Measured properties

Task: give the experimental result for TiB2 (ceramic, 298 to 1273 K).
Answer: linear thermal expansion coefficient 7.6 10⁻⁶/K

Q: What linear thermal expansion coefficient has been measured for Y3Al5O12 (garnet)?
A: 6.9 10⁻⁶/K.